{"formula": "Na4SiO4 (298 K)", "source": "experimental", "heat capacity [cal/(mol K)]": 44.149}
{"formula": "Mn (SOL-A, 298 K)", "source": "experimental", "heat capacity [cal/(mol K)]": 6.293}
{"formula": "CaSO4 (anhydrite (insoluble), 298 K)", "source": "experimental", "heat capacity [cal/(mol K)]": 23.82}
{"formula": "Ag2S (tabulated as Cv, said usable as Cp, 300 K)", "source": "experimental", "heat capacity [cal/(mol K)]": 18}
{"formula": "BeF2 (A, 298 K)", "source": "experimental", "heat capacity [cal/(mol K)]": 12.386}
{"formula": "Sn2S3 (298 K)", "source": "experimental", "heat capacity [cal/(mol K)]": 28.711}
{"formula": "Ag2CO3 (298 K)", "source": "experimental", "heat capacity [cal/(mol K)]": 26.8}
{"formula": "CuSO4(H2O)1 (298 K)", "source": "experimental", "heat capacity [cal/(mol K)]": 31.3}
{"formula": "NpF6 (298 K)", "source": "experimental", "heat capacity [cal/(mol K)]": 40.02}
{"formula": "Te (A8, 289 K)", "source": "experimental", "heat capacity [cal/(mol K)]": 6.16}
{"formula": "La (P63/mmc, dhcp)", "source": "experimental", "heat capacity [cal/(mol K)]": 6.25}
{"formula": "CaWO4 (mean over range, 292 to 322 K)", "source": "experimental", "heat capacity [cal/(mol K)]": 27.9}
{"formula": "KClO4 (298 K)", "source": "experimental", "heat capacity [cal/(mol K)]": 26.33}
{"formula": "CrB2 (298 K)", "source": "experimental", "heat capacity [cal/(mol K)]": 12.809}
{"formula": "AuSb2 (298 K)", "source": "experimental", "heat capacity [cal/(mol K)]": 18.5}
{"formula": "Sc (298.15 K)", "source": "experimental", "heat capacity [cal/(mol K)]": 6.16}
{"formula": "PrH2 (298 K)", "source": "experimental", "heat capacity [cal/(mol K)]": 9.8}
{"formula": "TiCl3 (298 K)", "source": "experimental", "heat capacity [cal/(mol K)]": 23.22}
{"formula": "La2(SO4)3(H2O)9 (273 to 319 K)", "source": "experimental", "heat capacity [cal/(mol K)]": 152}
{"formula": "Fe3C (α, cementite, 298 K)", "source": "experimental", "heat capacity [cal/(mol K)]": 25.3}
{"formula": "Er (298 K)", "source": "experimental", "heat capacity [cal/(mol K)]": 6.73}
{"formula": "LiH (298 K)", "source": "experimental", "heat capacity [cal/(mol K)]": 6.68}
{"formula": "KI (298 K)", "source": "experimental", "heat capacity [cal/(mol K)]": 13.16}
{"formula": "FeTe2 (298 K)", "source": "experimental", "heat capacity [cal/(mol K)]": 17.6}
{"formula": "CuSO4(H2O)5 (289 to 320 K)", "source": "experimental", "heat capacity [cal/(mol K)]": 71.2}
{"formula": "Sb2S3 (298 K)", "source": "experimental", "heat capacity [cal/(mol K)]": 29}
{"formula": "AuI (298 K)", "source": "experimental", "heat capacity [cal/(mol K)]": 12.39}
{"formula": "U (mean over range, 273 to 371 K)", "source": "experimental", "heat capacity [cal/(mol K)]": 6.67}
{"formula": "CrS1.17 (298 K)", "source": "experimental", "heat capacity [cal/(mol K)]": 14.46}
{"formula": "Sn (Fd-3m, grey, 298 K)", "source": "experimental", "heat capacity [cal/(mol K)]": 6.2}
{"formula": "Ho (hcp, 298 K)", "source": "experimental", "heat capacity [cal/(mol K)]": 6.49}
{"formula": "UOCl (298 K)", "source": "experimental", "heat capacity [cal/(mol K)]": 17.44}